Measured properties

Researchers measured CdHg (body-centred tetragonal) and found that its superconducting temperature is 1.77 K. When TlBa2Ca4Cu5O12.5 is measured, the superconducting temperature is 117 K. Researchers measured TlBa2CaCu2O7 (film, Tl-1212, onset of broad transition, zero resistance at 70 K) and found that its superconducting temperature is 110 K. Researchers measured (Hg0.5Tl0.5)2Ba2Ca2Cu3O10 (2223, annealed in 5% H2/Ar, nominal oxygen content) and found that its superconducting temperature is 120 K. When YBa2Cu4O8 (124) is measured, the superconducting temperature is 80 K. Researchers measured Mo0.95Rh0.05 (bcc) and found that its superconducting temperature is 2.3 K. When Nb0.87Ta0.13 is measured, the superconducting temperature is 8.15 K. When Ti (crystalline bulk element, uncharged) is measured, the superconducting temperature is 0.4 K. Researchers measured LiTi2O4 (Fd-3m, polycrystal, spinel, multiphase arc-melted sample, composition close to LiTi2O4) and found that its superconducting temperature is 11 K. Researchers measured TlBa2Ca3Cu4O11 (P4/mmm, tetragonal, approximate) and found that its superconducting temperature is 120 K. When Re3Si5Y2 (Fe3Sc2Si5 type, tP40) is measured, the superconducting temperature is 1.76 K. When UBe13 (as cast) is measured, the superconducting temperature is 0.81 K. When W3P (DO_e) is measured, the superconducting temperature is 2.26 K. Researchers measured HgBa2CuO4 (polycrystal) and found that its superconducting temperature is 93 K. Researchers measured W2C (cubic) and found that its superconducting temperature is 5.2 K. When TaV2 (Fd-3m, C-15) is measured, the superconducting temperature is 3.6 K. When YBa2Cu3O6.40 (midpoint, Cu-O chains ordered by room-temperature anneal, p = 0.069 per CuO2) is measured, the superconducting temperature is 30.1 K. Researchers measured NiBi (half of normal resistance lost) and found that its superconducting temperature is 4.2 K. When PbSr2Y0.63Ca0.37Cu2O7 (film, 1212, onset, quenched from 815 C, oxygen content nominal) is measured, the superconducting temperature is 65 K. Researchers measured UPt3 and found that its superconducting temperature is 0.52 K. Researchers measured Nb2GeC and found that its superconducting temperature is 9 K. When Ca5C60 (simple cubic) is measured, the superconducting temperature is 8.4 K. Researchers measured Pr1.85Ce0.15CuO4 (onset of diamagnetism, oxygen-deficient (O4-y), broad transition) and found that its superconducting temperature is 22 K. Researchers measured HgBa2Ca2Cu3O8 (film, epitaxial on LaAlO3, oxygen nonstoichiometric) and found that its superconducting temperature is 128 K.